Experimental results

By experiment, one obtains for AcH2 (Fm-3m, CaF2 type, hydrogen content uncertain, AcH2+x) a unit cell of a = 5.67 Å. Measurements on Na2Mg4Cr2Si6O20 (krinovite, triclinic, natural mineral, triclinic cell) yield a unit cell of a = 10.22 Å, b = 10.67 Å, c = 8.8 Å. Measurements on Pu3Al (tetragonal, form with c/a < 1) yield a unit cell of a = 4.53 Å, c = 4.47 Å. By experiment, one obtains for CuZr2 (I4/mmm, C11b) a unit cell of a = 3.22 Å, c = 11.18 Å. Measurements on Na2Ge2S5 (orthorhombic) yield a unit cell of b = 12.85 Å. Measurements on KLaF4 (Fm-3m, fluorite) yield a unit cell of a = 5.93 Å. Measurements on Pb5Bi6Se14 (monoclinic) yield a unit cell of b = 4.2 Å. By experiment, one obtains for Cr3C2 (orthorhombic) a unit cell of a = 2.83 Å, b = 5.53 Å, c = 11.48 Å. Measurements on Fe (Im-3m, δ (bcc), high-temperature phase, stable above 1392 °C) yield a unit cell of a = 2.93 Å. Measurements on Dy (P63/mmc, hcp, 293 K) yield a unit cell of c = 5.65 Å. Measurements on S (α, 298 K) yield a unit cell of a = 10.46 Å, b = 12.87 Å, c = 24.49 Å. Measurements on NdCoSi (P4/nmm, PbFCl type) yield a unit cell of a = 4.03 Å, c = 6.87 Å. By experiment, one obtains for WC0.460 (P-31m, ε-W2C, trigonal, composition from chemical analysis) a unit cell of a = 5.19 Å, c = 4.72 Å. Measurements on NbC (fcc, 298 K) yield a unit cell of a = 4.47 Å. By experiment, one obtains for Ba0.5Sr0.5MnO2.78 (P63/mmc, 4H) a unit cell of a = 5.59 Å, c = 9.21 Å. By experiment, one obtains for Re0.30Os0.70 (P63/mmc, A3 (hcp)) a unit cell of a = 2.74 Å, c = 4.35 Å. Measurements on Ag2FeSnS4 (I-42m, hocartite, stannite type) yield a unit cell of a = 5.74 Å, c = 10.96 Å. Measurements on NaCaTa2O6F (Fd-3m, microlite) yield a unit cell of a = 10.4 Å. Measurements on CaIrO3 (polycrystal, perovskite, GdFeO3 type, 298 K) yield a unit cell of a = 5.35 Å, b = 5.59 Å, c = 7.68 Å. By experiment, one obtains for H2MoO3 a unit cell of a = 3.9 Å, b = 13.55 Å, c = 4.05 Å. Measurements on B (α, rhombohedral, hexagonal axes) yield a unit cell of a = 4.91 Å, c = 12.57 Å. By experiment, one obtains for NH4NO3 (Pm-3m, I, CsCl type, cubic form stable 125-169 C) a unit cell of a = 4.4 Å. By experiment, one obtains for SiC (15R1 (cchch stacking), hexagonal axes) a unit cell of a = 3.07 Å, c = 37.7 Å. By experiment, one obtains for Ca2GeS4 (orthorhombic) a unit cell of a = 13.61 Å. Measurements on GeO2 (quartz) yield a unit cell of a = 4.97 Å, c = 5.65 Å. By experiment, one obtains for SO2(NHAg)2 a unit cell of a = 7.66 Å, b = 5.72 Å, c = 10.46 Å. By experiment, one obtains for FeTe0.5Se0.5 (P4/nmm, polycrystal, tetragonal) a unit cell of a = 3.79 Å, c = 5.95 Å. By experiment, one obtains for Sr1.93Mg0.02Eu0.05Si5N8 (powder) a unit cell of a = 5.71 Å, b = 6.8 Å, c = 9.33 Å. By experiment, one obtains for Sr(Ca0.33Nb0.67)O3 (hexagonal ordered Ba(Sr0.33Ta0.67)O3 type perovskite) a unit cell of a = 5.76 Å, c = 7.16 Å. Measurements on Ca3SiO5 (powder, T2, triclinic, pseudo-orthohexagonal supercell, 953 K) yield a unit cell of b = 14.29 Å. By experiment, one obtains for Sr4Gd6(SiO4)6(OH)2 (P63/m, apatite) a unit cell of a = 9.53 Å, c = 7 Å. Measurements on Co(NH3)6(BF4)3 (J2_1 or related) yield a unit cell of a = 11.23 Å.